Reported measurements

compound, source, magnetic anisotropy constant [MJ/m³]
Sm2(Co0.8Fe0.2)17, experimental, 3.7
Sm2(Co0.7Fe0.3)17 (298 K), experimental, 3
"Co0.0225Mg0.75Mn0.53Fe1.71O3.9825 (Fd-3m, spinel, K1, 88 K)", experimental, 0.0189
"Mn0.98Fe1.86O4 (cubic ferrite, 293 K)", experimental, -0.0034
"CuFe2O4 (cubic, 298 K)", experimental, -0.006
"CuFe2O4 (K1, 293 K)", experimental, -0.006
"Ni (Fm-3m, fcc, 300 K)", experimental, -0.0045